Experiments find that TmNi0.53Ga1.47 (KHg2 type) has a unit cell of a = 6.905 Å, b = 4.321 Å, c = 7.499 Å. Experiments find that Ti2O3 (α, rhombohedral) has a unit cell of c = 13.61 Å. Experiments find that ZnTm2S4 (olivine type, along c) has a unit cell of c = 6.263 Å. Experiment gives Ti6Co16Si7 (Fm-3m, Th6Mn23 type (G phase)) a unit cell of a = 11.232 Å. Experiments find that Pt7Li has a unit cell of a = 7.758 Å. Experiment gives Cs3Zr2I9 (P63/mmc, Cs3Cr2Cl9 type) a unit cell of a = 8.269 Å, c = 19.908 Å. Experiments find that KAlSi3O8 (triclinic K-feldspar, diagenetic, natural) has a unit cell of b = 12.972 Å. Experiments find that Fe3O4 (298 K) has a unit cell of a = 8.397 Å. Experiments find that Pb3O4 (PbPb2O4 type) has a unit cell of a = 8.87 Å, c = 6.58 Å. Experiments find that Ce2Fe2C3 (powder, hexagonal) has a unit cell of a = 8.647 Å, c = 10.53 Å. Experiments find that Ce0.5Y0.5PdAl (P-62m, ZrNiAl type, phase 1 of two coexisting isostructural phases, nominal composition, high-temperature setup, 298 K) has a unit cell of a = 7.212 Å, c = 4.074 Å. Experiment gives Bi2Pb0.3Sr2Ca2Cu2.6Co0.4O10.2863 (ceramic, Bi-2223, orthorhombic, nominal composition, sample 69% Bi-2223 with Bi-2212, sintered at 830 C) a unit cell of a = 5.454 Å, b = 5.465 Å, c = 37.267 Å. Experiments find that CuDy3GeS7 (hexagonal) has a unit cell of c = 5.755 Å. Experiment gives TiO2 (P42/mnm, powder, rutile) a unit cell of a = 4.589 Å, c = 2.956 Å. Experiment gives CuO a unit cell of a = 4.679 Å. Experiments find that PbI2 (2H) has a unit cell of a = 4.558 Å, c = 6.986 Å. Experiment gives Al (cF4, 298 K) a unit cell of a = 4.05 Å. Experiment gives Y3InS6 (Sm3InS6 type) a unit cell of a = 16.82 Å, b = 13.78 Å, c = 3.98 Å. Experiments find that FeLu2S4 (Fd-3m, spinel) has a unit cell of a = 10.81 Å. Experiment gives Fe0.25Pd0.75 (powder, atomically disordered, before deuterium exposure) a unit cell of a = 3.851 Å. Experiment gives Dy (P63/mmc, hcp, average of several determinations, 298 K) a unit cell of a = 3.592 Å, c = 5.652 Å. Experiment gives Fe16N2 (α″, body-centred tetragonal) a unit cell of a = 5.72 Å, c = 6.29 Å. Experiment gives C (Fd-3m, film, diamond, stress-free value, polycrystalline CVD film) a unit cell of a = 3.566 Å. Experiment gives Nb2C a unit cell of a = 3.117 Å, c = 4.954 Å. Experiments find that LiP (LiAs type) has a unit cell of a = 5.582 Å, b = 4.94 Å, c = 10.255 Å. Experiment gives CdSe (α (hexagonal)) a unit cell of a = 4.309 Å, c = 7.021 Å. Experiments find that NdB4 (tetragonal) has a unit cell of a = 7.217 Å, c = 4.102 Å. Experiment gives BiTeBr (CdI2 type) a unit cell of a = 4.23 Å, c = 6.47 Å. Experiment gives LaMn0.67Cr0.33O3 (GdFeO3 type, perovskite-type subcell, not the full orthorhombic cell) a unit cell of a = 3.905 Å. Experiments find that PbCuAsO4 has a unit cell of a = 4.832 Å, b = 5.837 Å, c = 7.995 Å. Experiment gives NbSe2 (4H) a unit cell of a = 3.44 Å, c = 25.33 Å. Experiments find that Mn15C4 (hexagonal) has a unit cell of a = 7.492 Å, c = 12.07 Å.